Values from experiment

| composition | thermal conductivity [W/(cm K)], experimental |
|---|---|
| Al2O3 (α (sapphire), approximate maximum, high purity, heat flow at 60° to c-axis, 30 K) | 200 |
| C (Fd-3m, film, diamond, microwave CVD, grown with 0.1% methane) | 10 |
| Zr (1400 K) | 0.26 |
| MgAl2O4 (ceramic, spinel, 298 K) | 0.17 |
| C (Fd-3m, diamond, natural type IIA, approximate, 298 K) | 20 |
| SiO2 (amorphous, silica glass, 273 K) | 0.014 |
| ThO2 (ceramic, hot pressed with 0.5 wt% CaF2, bulk density 9.37 g/cm3, 526.8 K) | 0.059 |
| S (298 K) | 0.003 |
| Mg (273 K) | 1.5 |
| SiO2 (amorphous, fused silica, 373.2 K) | 0.015 |
| Mo (bcc) | 1.4 |
| Al2O3 (sapphire, along c) | 0.42 |
| CaF2 (356.7 K) | 0.078 |
| C (graphite, pyrolytic graphite, along c, 100 K) | 0.17 |
| SrTiO3 (ceramic, 88.8% dense, 298.2 K) | 0.055 |
| Fe (100 K) | 1.5 |
| Al2O3 (R-3c, corundum, in the basal plane) | 0.33 |
| Sn (in the basal plane, 298.2 K) | 0.74 |
| Na0.804WO3 (first run, along [100], 512 K) | 0.18 |
| AgInSe2 (I-42d, chalcopyrite) | 0.005 |
| KBr (Fm-3m, rocksalt, 298 K) | 0.034 |
| Ca0.099Ba0.901TiO3 (specimen density 5.6 g/cm3, 422.7 K) | 0.03 |
| SnTe (rock salt, 300 K) | 0.12 |
| Al2O3 (573 K) | 0.2 |
| TiC (sample density 4.77 g/cm3, 1620 K) | 0.41 |
| C (Fd-3m, polycrystal, diamond, CVD plate, in-plane, natural isotopic composition, 298 K) | 18 |
| U (polycrystal, α, orthorhombic, 295 K) | 0.28 |
| Be (100 K) | 10 |
| Al2O3 (R-3c, sapphire, along c, 300 K) | 0.4 |
| Ta (at least 99.9% pure, 800 K) | 0.59 |
| SiC (P63mc, 4H, high purity, 298 K) | 4.9 |
| Al0.67Ga0.33As | 0.16 |